Laboratory data

According to lab measurements, Co (for H, 278 to 332 K) has a diffusion prefactor D0 of 0.00093 cm²/s.
In the laboratory, GaAs (self-diffusion, As overpressure about 1 atm, for Ga) shows a diffusion prefactor D0 of 43 cm²/s.
In the laboratory, C (graphite, for U, in the basal plane, 1673 to 2473 K) shows a diffusion prefactor D0 of 6760 cm²/s.
In the laboratory, Fe (Im-3m, α, for Fe) shows a diffusion prefactor D0 of 5.8 cm²/s.
In the laboratory, Ti (α, chemical diffusion, for H, 773 to 1097 K) shows a diffusion prefactor D0 of 0.018 cm²/s.
In the laboratory, Fe (γ, for Cr, 1173 to 1618 K) shows a diffusion prefactor D0 of 0.17 cm²/s.
In the laboratory, Fe (Fm-3m, polycrystal, γ, for C, 1073 to 1673 K) shows a diffusion prefactor D0 of 0.15 cm²/s.
According to lab measurements, Au0.495Cd0.505 (Pm-3m, B2, for Cd, 623 to 873 K) has a diffusion prefactor D0 of 0.78 cm²/s.
In the laboratory, Au (Fm-3m, fcc, for Au) shows a diffusion prefactor D0 of 0.091 cm²/s.
According to lab measurements, ZnO (for Cu) has a diffusion prefactor D0 of 2e+07 cm²/s.
According to lab measurements, Ag0.983Sn0.017 (for Sn, 893 to 1073 K) has a diffusion prefactor D0 of 0.12 cm²/s.
According to lab measurements, Ti (polycrystal, β, higher-energy term of two listed, for Co, 1173 to 1873 K) has a diffusion prefactor D0 of 2 cm²/s.